Laboratory data

formula, source, piezoelectric coefficient e33 [C/m²]
"AlN (P63mc, wurtzite)", measured, 1.34
"Ba0.917Ca0.083TiO3 (ceramic, poled, low signal, 298 K)", measured, 13.5
"ZnO (P63mc, wurtzite)", measured, 0.96
"Pb(Zr0.54Ti0.46)O3 (ceramic, poled, derived from measured d and compliances, 298 K)", measured, 9.02
"Al0.91Sc0.09N (film, c-textured film)", measured, 1.94
"Pb0.988(Ti0.48Zr0.52)0.976Nb0.024O3 (ceramic, poled ceramic)", measured, 15.8
"PbNb2O6 (ceramic, 313 K)", measured, 3.247
Pb0.988(Ti0.48Zr0.52)0.976Nb0.024O3 (ceramic), measured, 15.8
"BaTiO3 (ceramic, poled ceramic)", measured, 17.5
"ZnO (hexagonal, class 6mm)", measured, 1.32
ZnS (hexagonal (6mm)), measured, 0.272